{"formula": "TmI2 (P-3m1, CdI2 type)", "source": "lab-measured", "melting point [°C]": 756}
{"formula": "NaBO2 (R-3c, trigonal)", "source": "lab-measured", "melting point [°C]": 966}
{"formula": "CdTe (congruent melting point)", "source": "lab-measured", "melting point [°C]": 1092}
{"formula": "Ni3S2 (β, freezing temperature of melt)", "source": "lab-measured", "melting point [°C]": 790}
{"formula": "MoO3", "source": "lab-measured", "melting point [°C]": 795}
{"formula": "PtSb (incongruent)", "source": "lab-measured", "melting point [°C]": 1050}
{"formula": "Nb2Ge", "source": "lab-measured", "melting point [°C]": 1910}
{"formula": "BiCl3", "source": "lab-measured", "melting point [°C]": 230}